Reported measurements

composition	static permittivity (measured)
BaTiO3 (approximate, small-signal, along a, 298 K)	5000
KH2PO4 (constant strain (clamped), in the basal plane)	44
Ba2Ti9O20 (ceramic, microwave substrate)	38
Pb0.16La0.56Mg0.5W0.5O3 (ceramic, microwave frequency)	28.7
(K0.44Na0.52Li0.04)(Nb0.84Ta0.10Sb0.06)O3 (ceramic, textured ceramic)	1570
K2Ni(SO4)2(H2O)6 (along b)	6.37
La3Ga5SiO14 (langasite, in the basal plane)	19.62
Pb0.952Ba0.024Sr0.024(Sc0.08Mg0.0567Ni0.0567Nb0.3066Zr0.13Ti0.37)O3 (perovskite, 33 component, constant stress, morphotropic phase boundary composition)	5500